[experimental] K (M1, for K): core-level binding energy = 34 eV
[experimental] K4Fe(CN)6 (Fe 2p3/2, for Fe): core-level binding energy = 708.8 eV
[experimental] HB (B 1s, B-H site, hydrogen boride sheets, photon energy 285 eV, for B): core-level binding energy = 189.02 eV
[experimental] Pt (4f7/2, spectrometer calibration value, for Pt): core-level binding energy = 71.1 eV